Researchers measured Mg80Y5Ni15 (amorphous) and found that its Young's modulus is 46 GPa.
When Si3N4 (ceramic, X-ray elastic constant from (323) plane, hot-pressed) is measured, the Young's modulus is 325 GPa.
When TiB2 (fibre) is measured, the Young's modulus is 510 GPa.
Researchers measured C (Fd-3m, diamond, CVD) and found that its Young's modulus is 1160 GPa.
When Ge (isotropic aggregate from single-crystal elastic constants) is measured, the Young's modulus is 131.6 GPa.
When Cu (derived from single-crystal elastic compliances, along [100]) is measured, the Young's modulus is 66.7 GPa.
Researchers measured Cu (polycrystal, typical value, isotropic, 298 K) and found that its Young's modulus is 110 GPa.
When Te (trigonal, in the basal plane, 298 K) is measured, the Young's modulus is 20.9 GPa.
Researchers measured KBr (polycrystal, 298 K) and found that its Young's modulus is 20 GPa.
Researchers measured Ti (polycrystal, α, commercially pure grade, annealed) and found that its Young's modulus is 105 GPa.
When Al (electroplated, 298 K) is measured, the Young's modulus is 69 GPa.
When Pt (polycrystal, drawn) is measured, the Young's modulus is 166.7 GPa.